Er (for Er-Er) | experimental | bond length 3.5 Å